composition & method & static permittivity \\
\hline
Lu2O3 (amorphous, film, at 100 kHz, approx. 5 nm film on Si, annealed at 900 °C in oxygen, 298 K) & experiment & 11.59 \\
Ba4.5Nd7.2Bi1.8Ti18O54 (pseudo-tungsten-bronze, at microwave frequency) & experiment & 106 \\
PbTiO3 (film, sol-gel film) & experiment & 200 \\
CaLi0.3333Ta0.6667O3 (ceramic, microwave frequency, oxygen-deficient (O3-delta)) & experiment & 24 \\
Sr(Dy0.5Ta0.5)O3 (ceramic, perovskite, microwave frequency) & experiment & 28 \\
CsF (Fm-3m, NaCl structure, 75 K) & experiment & 7.41 \\
Se (amorphous, from 100 Hz to GHz, 298 K) & experiment & 6 \\
La6Mg4Ta2W2O24 (ceramic, at 5.4 GHz) & experiment & 23.5 \\
Al2O3 (film, rf sputtered film, Al2.1O3 with about 5 at% Ar, at 1 MHz) & experiment & 9.96 \\
AlN (low frequency) & experiment & 8.5 \\
La(Zn0.5Ti0.5)O3 (ceramic, at 10 GHz) & experiment & 34 \\
Y3Fe5O12 (Ia-3d, ceramic, garnet, at X-band) & experiment & 16 \\